## La (hcp, standard enthalpy of atomisation, 298 K)
Lab-measured results
cohesive energy: 431 kJ/mol

## Tl (standard enthalpy of atomisation from the element's standard state, not 0 K energy)
Lab-measured results
cohesive energy: 181 kJ/mol

## V (enthalpy of atomisation at 298.15 K, 298.15 K)
Lab-measured results
cohesive energy: 514.2 kJ/mol

## Tm (enthalpy of atomization from standard state, 298 K)
Lab-measured results
cohesive energy: 232 kJ/mol

## Ga (enthalpy of formation of monatomic gas at 298 K, 298 K)
Lab-measured results
cohesive energy: 273 kJ/mol

## Au (atomisation enthalpy at 298.15 K, 298 K)
Lab-measured results
cohesive energy: 366.1 kJ/mol

## Cs (standard enthalpy of atomisation, not 0 K, 298 K)
Lab-measured results
cohesive energy: 78.2 kJ/mol

## Cu (standard atomisation enthalpy at 298 K, 298.15 K)
Lab-measured results
cohesive energy: 341.1 kJ/mol